compound	refractive index (measured)
Be3Al2Si6O18 (at 589 nm, beryl, synthetic emerald, Cr-doped, along c)	1.56
Mn5(AsO4)2(OH)4 (at 589 nm, greatest principal value)	1.816
KNaFeSi4O10 (P-1, at 589 nm, fenaksite, natural sample, greatest principal value)	1.567
Mg3Si4O10(OH)2 (powder, talc, average over orientations)	1.55
Pb4MnFe(VO4)4(H2O)2 (P21/m, at 671 nm, brackebuschite, least principal value)	2.28
CaSO4 (at 589.6 nm, soluble anhydrite, least principal value)	1.505
GeO2 (amorphous, at 10000 nm, vitreous)	0.86
FeAsO4(H2O)2 (at 589 nm, scorodite, natural mineral, middle principal value)	1.795
CaTiSiO5 (at 589 nm, titanite, yellow light, middle principal value)	1.921
Al2SiO5 (P-1, at 589 nm, kyanite, 0.003 Fe per formula unit, least principal value)	1.714
Ca6Si6O17(OH)2 (at 589 nm, xonotlite, greatest principal value)	1.593
PbO (P4/nmm, at 589 nm, litharge, along c)	2.535
CaTiSiO5 (titanite, red light, least principal value)	1.906
Na2(UO2)2(PO4)2(H2O)8 (at 589 nm, sodium autunite, along c)	1.559
SrSO4 (at 589 nm, celestite, mean refractive index of birefringent crystal)	1.62
GaP (film, IR)	2.9
KHSO4 (at 589 nm, mercallite, orthorhombic)	1.46
LiF (average index, visible light)	1.39
BaAl2O4(H2O)4 (at 589 nm, least principal value)	1.625
Al2O3 (at 3300 nm, sapphire)	1.7
ZnO (at 800 nm, along c)	1.97
SiO2 (at 589 nm, cristobalite (low, tetragonal), along c)	1.484
Nd2Ti2O7 (at 526.5 nm, monoclinic, along c)	2.23
Gd2(MoO4)3 (at 632.8 nm, orthorhombic, middle principal value)	1.839
Al(OH)3 (P21/c, at 589 nm, gibbsite, middle principal value)	1.577
TiO2 (at 589 nm, anatase, in the basal plane)	2.561
CuCl (at 546 nm)	1.99
Na2HPO4(H2O)12 (at 589 nm, monoclinic, single index listed)	1.4361
CaMg0.97Fe0.03(CO3)2 (R-3, at 671 nm, dolomite, in the basal plane)	1.6784
PbCl2 (Pnma, at 589 nm, cotunnite)	2.2172
CaAl2O4 (at 589 nm, monoclinic, greatest principal value)	1.663
Be2SiO4 (R-3, at 643 nm, phenakite, relative to air, in the basal plane)	1.6515